Reported measurements

compound, source, work function [eV]
"Zr (Richardson work function, not temperature-corrected)", experimental, 4.12